Task: give the experimental result for Al (fcc).
Answer: Debye temperature 394 K

Q: What Debye temperature has been measured for Cr5Si3 (film, Bloch-Grüneisen fit with parallel resistor, resistivity)?
A: 502 K.

Task: give the experimental result for FeSb2.
Answer: Debye temperature 327 K

Q: What Debye temperature has been measured for PbTe (Fm-3m, NaCl structure, from room-temperature elastic constants, elastic)?
A: 159.7 K.

Q: What Debye temperature has been measured for Co (from low-temperature T^3 heat capacity, calorimetric)?
A: 443 K.

Task: give the experimental result for Al (θ_D(-2), from the inverse-second frequency moment).
Answer: Debye temperature 405 K

Q: What Debye temperature has been measured for AlN (polycrystal, hexagonal, from polycrystalline elastic constants, elastic)?
A: 950 K.

Task: give the experimental result for Mo (Im-3m, b.c.c., 0 K).
Answer: Debye temperature 459 K

Task: give the experimental result for Ge (from data near half the Debye temperature, calorimetric).
Answer: Debye temperature 360 K

Q: What Debye temperature has been measured for Zn (mostly from low-temperature calorimetry)?
A: 327 K.

Task: give the experimental result for La6Ni6P17 (polycrystal, bcc, calorimetric).
Answer: Debye temperature 380 K

Q: What Debye temperature has been measured for Ba (bcc)?
A: 110 K.

Task: give the experimental result for EuF2 (Fm-3m, fluorite, from room-temperature elastic constants, elastic, 300 K).
Answer: Debye temperature 287.4 K

Task: give the experimental result for YBa2Cu4O8 (from specific heat at 100 K, electronic term subtracted, anharmonicity neglected, calorimetric, 100 K).
Answer: Debye temperature 467 K

Task: give the experimental result for Ir (effective value at T near half the Debye temperature, calorimetric).
Answer: Debye temperature 290 K

Task: give the experimental result for Ru (low-temperature limit, calorimetric).
Answer: Debye temperature 600 K

Task: give the experimental result for Ti (mostly from very low temperature heat capacity, calorimetric).
Answer: Debye temperature 420 K

Q: What Debye temperature has been measured for La (approximate, calorimetric, 293 K)?
A: 130 K.

Q: What Debye temperature has been measured for I (Debye fit to specific heat over the temperature range, calorimetric, 22 to 298 K)?
A: 106 K.

Q: What Debye temperature has been measured for Al72.6Re17.4Si10 (1/1 approximant)?
A: 482 K.

Q: What Debye temperature has been measured for Pu (low-temperature limit)?
A: 161 K.

Task: give the experimental result for Zr (hexagonal).
Answer: Debye temperature 288 K

Task: give the experimental result for Ba8Cu4.5Si41.5 (type-I clathrate).
Answer: Debye temperature 287 K

Q: What Debye temperature has been measured for Ru (from low-temperature heat capacity, calorimetric)?
A: 600 K.